[experimental] Cu (limit at 0 K, elastic): Debye temperature = 344.4 K
[experimental] AgCl (Fm-3m, rock salt, Hill average of single-crystal elastic constants, elastic, 295 K): Debye temperature = 145.3 K
[experimental] In (tetragonal, calorimetric, 298 K): Debye temperature = 129 K
[experimental] Tl (P63/mmc, hcp): Debye temperature = 79 K
[experimental] MnS (divalent-ion scattering factors, diffraction): Debye temperature = 299 K
[experimental] EuOs4Sb12 (filled skutterudite, with separate Einstein mode, calorimetric): Debye temperature = 304 K
[experimental] Na (low-temperature limit, calorimetric): Debye temperature = 152.5 K
[experimental] Fe3O4 (effective value for Fe on tetrahedral A site only, from recoil-free fraction, for Fe, 300 to 800 K): Debye temperature = 334 K
[experimental] SrF2: Debye temperature = 378 K
[experimental] Na (polycrystal, as first cast; partly transformed to low-temperature phase; liquid-helium temperatures, calorimetric): Debye temperature = 155.5 K
[experimental] Cs (low-temperature limit, T to 0 K, calorimetric): Debye temperature = 40 K
[experimental] Pt (low-temperature limit, calorimetric, 0 K): Debye temperature = 240 K
[experimental] PdH0.81 (approximate, virtually equal to pure Pd, calorimetric, 1.2 to 4.2 K): Debye temperature = 275 K
[experimental] ZnF2 (effective value from Lamb-Mössbauer factor): Debye temperature = 280 K
[experimental] Cu (fit over the temperature range, calorimetric, 14 to 773 K): Debye temperature = 315 K
[experimental] GaTe (monoclinic): Debye temperature = 158 K
[experimental] KCl (sylvite, calorimetric): Debye temperature = 232 K
[experimental] Ne (solid, low-temperature limit, near 0 K, calorimetric): Debye temperature = 75 K
[experimental] As (Debye fit where cv is half the Dulong-Petit value, calorimetric): Debye temperature = 285 K
[experimental] Rb (approximate value): Debye temperature = 61 K
[experimental] InAs (F-43m, zincblende, low-temperature limit, calorimetric): Debye temperature = 251 K
[experimental] ZrV2 (Laves phase, calorimetric): Debye temperature = 219 K
[experimental] Ce0.1Co4Sb12 (skutterudite, nominal composition, measured void occupancy 4.7%, diffraction): Debye temperature = 267 K
[experimental] Al (limit at 0 K, calorimetric): Debye temperature = 427.7 K